Values from experiment

When CaSi is measured, the heat of fusion is 69 kJ/mol.
Researchers measured NaCl and found that its heat of fusion is 28.2 kJ/mol.
Researchers measured BiBr3 and found that its heat of fusion is 22 kJ/mol.
When NaPO3 is measured, the heat of fusion is 17.3 kJ/mol.
Researchers measured PuF3 and found that its heat of fusion is 54 kJ/mol.
Researchers measured S (crystal I) and found that its heat of fusion is 1.722 kJ/mol.
When YCl3 (monoclinic) is measured, the heat of fusion is 31.5 kJ/mol.
Researchers measured CsF and found that its heat of fusion is 21.7 kJ/mol.
When SnCl2 is measured, the heat of fusion is 12.77 kJ/mol.
When Ag3AsS3 (R3c, proustite) is measured, the heat of fusion is 36.8 kJ/mol.
Researchers measured KCN and found that its heat of fusion is 14.6 kJ/mol.
When Cr2O3 (eskolaite) is measured, the heat of fusion is 130 kJ/mol.